Measured properties

According to lab measurements, GeTe (Fm-3m, NaCl type, high-temperature cubic phase, above about 720 K) has a unit cell of a = 6.009 Å.

According to lab measurements, Th7S12 (P63/m, Th7S12 type) has a unit cell of a = 11.086 Å, c = 4.01 Å.

According to lab measurements, Fe9S10 (pyrrhotite 5H) has a unit cell of c = 28.67 Å.

In the laboratory, Sr(N3)2 (orthorhombic) shows a unit cell of a = 11.82 Å, b = 11.42 Å, c = 6.08 Å.

In the laboratory, Y2SiO5 (monoclinic C2/c) shows a unit cell of a = 10.41 Å, b = 6.72 Å, c = 12.49 Å.

In the laboratory, Mn7C3 (orthorhombic) shows a unit cell of a = 4.545 Å, b = 6.962 Å, c = 11.984 Å.

According to lab measurements, NiMn2O4 (Fd-3m) has a unit cell of a = 8.399 Å.

According to lab measurements, LuVO3 (orthorhombic perovskite, Pbnm, 298 K) has a unit cell of a = 5.216 Å, b = 5.571 Å, c = 7.529 Å.

In the laboratory, ThSb (Fm-3m, NaCl type (B1)) shows a unit cell of a = 6.318 Å.

According to lab measurements, InP (F-43m, zincblende, undoped or low-doped, 300 K) has a unit cell of a = 5.869 Å.

In the laboratory, Al13Co4 (orthorhombic) shows a unit cell of a = 8.2 Å, b = 12.3 Å, c = 14.5 Å.

According to lab measurements, BaCdGeSe4 (orthorhombic) has a unit cell of a = 22.167 Å, b = 22.768 Å, c = 13.303 Å.

In the laboratory, Mg2Sm8Si6O26 (apatite) shows a unit cell of a = 9.38 Å, c = 6.8 Å.

In the laboratory, BaCa2Y6O12 (P63/m, SrCa2Sc6O12 type) shows a unit cell of a = 10.221 Å, c = 3.361 Å.

In the laboratory, Mg2Ca (P63/mmc, C14 Laves) shows a unit cell of a = 6.239 Å, c = 10.146 Å.

According to lab measurements, Cu3SbSe3 has a unit cell of a = 7.99 Å, b = 10.61 Å, c = 6.84 Å.

According to lab measurements, NbSr2PrCu2O8 (TaBa2LaCu2O8 type, nominal oxygen content, slightly deficient, 298 K) has a unit cell of a = 3.892 Å, c = 11.681 Å.

According to lab measurements, Li2Sr6CdSn4S16 (cubic) has a unit cell of a = 14.237 Å.

In the laboratory, Lu5Pd4Ge8 (Tm5Pd4Ge8 type) shows a unit cell of a = 5.73 Å, b = 13.7 Å, c = 8.34 Å.

In the laboratory, LuFe10Cr2 (I4/mmm, ThMn12 type) shows a unit cell of a = 8.412 Å, c = 4.736 Å.

In the laboratory, Ca5(SiO4)2CO3 (spurrite) shows a unit cell of a = 10.49 Å, b = 6.705 Å, c = 14.16 Å.

In the laboratory, GdInAu2 (Fm-3m, Heusler type, cubic cell doubled relative to CsCl cell, 298 K) shows a unit cell of a = 6.94 Å.

According to lab measurements, Cu50Mn25Al21Ga4 (Fm-3m, polycrystal, Heusler (Cu2MnAl type), melt-spun ribbon) has a unit cell of a = 5.96 Å.

In the laboratory, Ca0.799Sr0.201C2O4(H2O)2 (I4/m, powder, weddellite) shows a unit cell of a = 12.463 Å, c = 7.403 Å.

In the laboratory, Se (hexagonal, 298 K) shows a unit cell of a = 4.36 Å.

In the laboratory, Tb2Pb3Sn3S12 (orthorhombic) shows a unit cell of a = 3.908 Å, b = 20.174 Å, c = 11.532 Å.

In the laboratory, Fe3Se4 (powder, monoclinic, pseudo NiAs type, 293 K) shows a unit cell of a = 6.187 Å, b = 3.525 Å, c = 11.29 Å.

In the laboratory, TiMo (Im-3m, β-Ti, 298 K) shows a unit cell of a = 3.196 Å.

According to lab measurements, Ca9Y(P0.6V0.4O4)7 (R-3c, powder, whitlockite-type) has a unit cell of a = 10.607 Å, c = 37.465 Å.

According to lab measurements, CaFFeAs (P4/nmm, ZrCuSiAs type) has a unit cell of a = 3.876 Å, c = 8.584 Å.

In the laboratory, UO3 (powder, γ, orthorhombic, 293 K) shows a unit cell of a = 9.787 Å, b = 19.932 Å, c = 9.705 Å.

According to lab measurements, PtGe (MnP type (B31), Pbnm setting) has a unit cell of a = 6.088 Å, b = 5.732 Å, c = 3.701 Å.